| Material | Eg (eV) |
|---|---|
| zirconium vanadate | 2.05 |
| VH0.5 | 0 |